{"formula": "CsI", "source": "measured", "electronic permittivity": 3.03}